Values from experiment

Experiments find that Os2Si3 (orthorhombic Ru2Ge3 type) has a unit cell of c = 5.58 Å.
Experiments find that Be (bcc, high-temperature phase, stable 1254-1283 C) has a unit cell of a = 2.55 Å.
Experiments find that Cs6AlSb3 (monoclinic) has a unit cell of a = 10.85 Å, b = 6.51 Å, c = 12.71 Å.
Experiments find that Ba2InAlO5 (P63/mmc) has a unit cell of a = 5.78 Å, c = 19.62 Å.
Experiment gives W2Zr (cF24) a unit cell of a = 7.62 Å.
Experiments find that Dy0.4Ho0.6Al2 has a unit cell of a = 7.82 Å.
Experiments find that InSe (R3m, rhombohedral) has a unit cell of a = 4 Å, c = 24.96 Å.
Experiments find that Eu1.89Ce0.11CuO4 (I4/mmm, powder, T' tetragonal, Ar-annealed, oxygen content nominal) has a unit cell of a = 3.9 Å, c = 11.84 Å.